Copper indium telluride (CuInTe₂) and CuTeCl have band gaps of 0.95 and 1.4 eV, respectively.